Measured properties

As measured, AgSbTe2 (cubic) is found to have a melting point of 573 °C.
As measured, RbMgF3 is found to have a melting point of 912 °C.
WC (approximate) was studied experimentally, and its melting point equals 2700 °C.
Li3Bi (BiF3 type) was studied experimentally, and its melting point equals 1145 °C.
As measured, MgBr2 (with decomposition) is found to have a melting point of 711 °C.
As measured, K2PrCl5 (incongruent) is found to have a melting point of 628 °C.
As measured, CoF2 is found to have a melting point of 1127 °C.
As measured, HfO2 is found to have a melting point of 2780 °C.
CsTaOCl4 was studied experimentally, and its melting point equals 700 °C.
AsS (β-realgar) was studied experimentally, and its melting point equals 307 °C.
HgBr1.4Cl0.6 (solid solution at melting minimum) was studied experimentally, and its melting point equals 215 °C.
In2O3 (cubic) was studied experimentally, and its melting point equals 1950 °C.